Measured properties

Sr3(P3O9)2(H2O)7 (Pnma, mean over 7-coordinate Sr site, for Sr-O) was studied experimentally, and its bond length equals 2.62 Å.

Mg1.75SiH0.5O4 (hydrous wadsleyite, average over Mg2 octahedron, for Mg-O, 298 K) was studied experimentally, and its bond length equals 2.089 Å.

RbF (Fm-3m, NaCl type, for Rb-F) was studied experimentally, and its bond length equals 2.81 Å.

Eu5Mg65Zn30 (amorphous, asymmetric line shape analysis, for Eu-Zn, 200 K) was studied experimentally, and its bond length equals 3.42 Å.

Mg2SiO4 (Pnma, forsterite, Si-O(3) bond, for Si-O, 1873 K) was studied experimentally, and its bond length equals 1.628 Å.

Nb3Cl5O2 (Pnnm, Nb1-Cl3, for Nb-Cl, 295 K) was studied experimentally, and its bond length equals 2.583 Å.

As measured, CsHF2 (F...F distance across hydrogen bond in HF2 ion, for F-F) is found to have a bond length of 2.26 Å.

B (β-rhombohedral, mean within B84 units, for B-B) was studied experimentally, and its bond length equals 1.83 Å.

As measured, AlLi3N2 (distorted antifluorite superstructure (cI96), for Al-N) is found to have a bond length of 1.89 Å.

As measured, Ba0.9Sr0.1Fe2O4 (Cmc21, orthorhombic, for Fe-O) is found to have a bond length of 1.8791 Å.

Pd84Si16 (amorphous, for Si-Pd) was studied experimentally, and its bond length equals 2.4 Å.

As measured, Mn (Im-3m, δ, phase stable above 1410 K, for Mn-Mn) is found to have a bond length of 2.667 Å.